Values from experiment

Measurements on Al (printed as conductivity, 298 K) yield a resistivity of 2.65 μΩ cm.

Measurements on Al (298 K) yield a resistivity of 2.64 μΩ cm.

Measurements on Cr (film, electrolytic, annealed at 1200 C, 301 K) yield a resistivity of 13 μΩ cm.

By experiment, one obtains for Ti0.99899Mn0.00101 (P63/mmc, polycrystal, hcp, arc-melted, no heat treatment, 273 K) a resistivity of 43.5 μΩ cm.

By experiment, one obtains for Yb a resistivity of 28.6 μΩ cm.

Measurements on HfN (fcc) yield a resistivity of 33 μΩ cm.

By experiment, one obtains for In (in the basal plane, 298 K) a resistivity of 8.33 μΩ cm.

Measurements on Ca (residual resistivity subtracted, 295 K) yield a resistivity of 3.6 μΩ cm.